Laboratory data

Task: give the experimental result for GdMo6Se8 (hR15 (Mo6PbS8)).
Answer: superconducting temperature 5.6 K

Task: give the experimental result for Nb3Sn (in a 6 T magnetic field).
Answer: superconducting temperature 13.2 K

Task: give the experimental result for La (β (fcc)).
Answer: superconducting temperature 6 K

Task: give the experimental result for YbRh2Si2.
Answer: superconducting temperature 0.002 K

Q: What superconducting temperature has been measured for Tl1.1Ba2Ca0.9Cu2.1O7.1 (Tl-1212)?
A: 80 K.

Q: What superconducting temperature has been measured for GePt (B31)?
A: 0.4 K.

Task: give the experimental result for MgB2 (approximate).
Answer: superconducting temperature 40 K

Q: What superconducting temperature has been measured for Bi1.7Pb0.3Sr2Ca2Cu3O10 (ceramic, 2223, nominal composition)?
A: 107.5 K.

Task: give the experimental result for V0.75Ti0.25 (Im-3m, bcc).
Answer: superconducting temperature 7.16 K

Q: What superconducting temperature has been measured for Be?
A: 0.03 K.

Task: give the experimental result for B2LuOs3 (P6/mmm, hP6 (CaCu5 type)).
Answer: superconducting temperature 4.62 K

Task: give the experimental result for KC8 (stage-1 graphite intercalation compound).
Answer: superconducting temperature 0.14 K

Task: give the experimental result for Ti0.5Zr0.5 (approximate).
Answer: superconducting temperature 1.6 K

Task: give the experimental result for Mo2GaC (MAX phase).
Answer: superconducting temperature 4 K

Q: What superconducting temperature has been measured for Pd2Sn (orthorhombic)?
A: 0.41 K.

Task: give the experimental result for MoS2 (monolayer, 1T', at 90% of normal-state resistance).
Answer: superconducting temperature 3 K

Task: give the experimental result for Hg (solid, isotopically enriched, mean atomic mass 199.5).
Answer: superconducting temperature 4.185 K

Task: give the experimental result for Mo0.6Re0.4 (Im-3m, bcc).
Answer: superconducting temperature 12.6 K

Task: give the experimental result for Y0.5Tm0.5Ba2Cu3O7.
Answer: superconducting temperature 96 K

Task: give the experimental result for Tl2Ba2CuO6 (Tl-2201, nominal formula, Tl:Ba:Cu = 0.6:0.628:0.372).
Answer: superconducting temperature 12.4 K

Q: What superconducting temperature has been measured for La1.85Sr0.15CuO4 (oxygen content 4-delta)?
A: 38 K.

Task: give the experimental result for PdTe2 (approximate value).
Answer: superconducting temperature 2 K

Q: What superconducting temperature has been measured for Tl1.73Ba2Ca0.9Y0.1Cu2O7.51 (tetragonal, as-quenched, prepared in sealed gold tube)?
A: 82 K.

Q: What superconducting temperature has been measured for Nb3Tl (Pm-3n, A15)?
A: 9 K.

Q: What superconducting temperature has been measured for Zr (α)?
A: 0.61 K.

Task: give the experimental result for HgBa2Ca3Cu4O10.
Answer: superconducting temperature 127 K

Q: What superconducting temperature has been measured for (Mo0.6Ru0.4)82B18 (amorphous, metallic glass)?
A: 6.05 K.

Task: give the experimental result for B4Ru4Y (LuRu4B4 type (tI72)).
Answer: superconducting temperature 1.4 K

Task: give the experimental result for BSr2Ca3Cu4O11 (tetragonal, oxygen content 11+delta).
Answer: superconducting temperature 110 K

Q: What superconducting temperature has been measured for Cs0.32WO3 (hexagonal)?
A: 1.12 K.

Q: What superconducting temperature has been measured for V (film, maximum reported for thin films)?
A: 6.02 K.

Task: give the experimental result for C1.55Th0.3Y0.7 (highest reported).
Answer: superconducting temperature 17.1 K